Measured properties

- Mg3Cr2Si3O12 (Ia-3d, knorringite, 298 K): density (experimental) 3.852 g/cm³
- Ba(Sc0.67W0.33)O3 (perovskite-type): density (experimental) 6.554 g/cm³
- AlN (ceramic, hot pressed without additives, near theoretical density): density (experimental) 3.23 g/cm³
- PbSO4 (Pnma, anglesite): density (experimental) 6.36 g/cm³
- Ni (whisker): density (experimental) 8.97 g/cm³
- MgHPO4(H2O)7 (C2/c, phosphorrösslerite): density (experimental) 1.728 g/cm³
- CaB2O4 (III, high-pressure form made at 15-25 kbar): density (experimental) 3.052 g/cm³
- ReCl5 (P21/c, monoclinic): density (experimental) 3.9 g/cm³
- (UO2)2(SO4)2(H2O)5 (P21/c, shumwayite, calculated from X-ray cell): density (experimental) 3.831 g/cm³
- RhSb3: density (experimental) 7.96 g/cm³
- Pb2(SO4)O (lanarkite): density (experimental) 6.92 g/cm³
- AgI (F-43m, miersite, sphalerite type, 298 K): density (experimental) 5.688 g/cm³